Measurements on CoFe2O4 (Fd-3m, inverse spinel, tetrahedral (A) site, for Fe, 90 K) yield a hyperfine field of 510 kOe.

By experiment, one obtains for ErFeO3 (orthoferrite, extrapolated to 0 K, for Fe) a hyperfine field of 546 kOe.

By experiment, one obtains for Fe3O4 (tetrahedral Fe3+, for Fe, 78 K) a hyperfine field of 510 kOe.

Measurements on NdFeO3 (orthoferrite, extrapolated to 0 K, for Fe) yield a hyperfine field of 557 kOe.

By experiment, one obtains for EuH2 (orthorhombic, saturation, for Eu) a hyperfine field of 305 kOe.

By experiment, one obtains for Eu3Fe5O12 (garnet, second of two Eu sites, for Eu, 4.2 K) a hyperfine field of 562 kOe.

Measurements on Fe0.40Co0.60 (for Co) yield a hyperfine field of 270 kOe.

Measurements on Fe5C2 (powder, χ-carbide, site I, phase in used catalyst, for Fe, 295 K) yield a hyperfine field of 176 kOe.

By experiment, one obtains for Cr0.1Co0.4Zn0.5Fe2O4 (Fd-3m, spinel, octahedral B site, for Fe, 298 K) a hyperfine field of 435 kOe.

By experiment, one obtains for Co (for Co) a hyperfine field of 219 kOe.

By experiment, one obtains for Fe5C2 (second of three Fe sites, for Fe, 298 K) a hyperfine field of 184 kOe.

Measurements on GdFe2 (amorphous, mean field, for Fe) yield a hyperfine field of 248 kOe.